## Ru0.05W0.95 (α, interdiffusion, from highest temperatures, for Ru, 1573 to 2298 K)
Measured results
diffusion prefactor D0: 0.0055 cm²/s

## Ti (Im-3m, bcc, for Ti)
Measured results
diffusion prefactor D0: 1.1 cm²/s

## Zr (polycrystal, β, for Sn, 1273 to 1523 K)
Measured results
diffusion prefactor D0: 0.005 cm²/s

## Au0.95Pt0.05 (intrinsic diffusion in a concentration gradient, for Au, 1198 to 1328 K)
Measured results
diffusion prefactor D0: 0.32 cm²/s

## Cr0.1169Ni0.8831 (polycrystal, for Cr, 1223 to 1523 K)
Measured results
diffusion prefactor D0: 0.037 cm²/s

## Al0.9624Zn0.0376 (polycrystal, for Zn, 613 to 893 K)
Measured results
diffusion prefactor D0: 0.23 cm²/s

## In (for Co, 383 to 423 K)
Measured results
diffusion prefactor D0: 1.2e-05 cm²/s

## Pr (for Ag, 880 to 1040 K)
Measured results
diffusion prefactor D0: 0.14 cm²/s